Laboratory data

| composition | size of the valence band offset [eV], lab-measured |
|---|---|
| GaN (recommended value from review, with AlN) | 0.85 |